| composition | melting point [°C], measured |
|---|---|
| CsCuZnS2 (tetragonal) | 985 |
| Ag8GeTe6 (incongruent) | 644 |
| FeBr2 | 691 |
| ZnIn2Te4 (incongruent (peritectic)) | 800 |
| KF | 846 |
| HgBr2 | 238 |
| Na2BeF4 (orthorhombic) | 575 |
| Na2S2O3(H2O)5 (hydrate loses water, 5 to 0) | 49 |
| (PNF2)3 | 27.8 |
| GaAs2Te4 (incongruent) | 385 |
| FeS (troilite) | 1188 |
| CdF2 (cubic) | 1100 |
| ErCl3 (monoclinic) | 776 |
| Cu0.669Zn0.240Al0.091 | 957 |
| MnB (orthorhombic) | 1890 |
| HfN (Fm-3m, NaCl type) | 3300 |